For SrIn2O4, the band gap is 3.6 eV.

What is the band gap of CeIn3? It has none, as it is a metal.

Al0.25Ga0.25In0.5P's band gap is 2.25 eV.

With a band gap of 1.25 eV, InSe is a semiconductor.